[experimental] Al (standard conditions): heat capacity = 24.3 J/(mol K)
[experimental] Pt (mean over range, 273 to 373 K): heat capacity = 25.4 J/(mol K)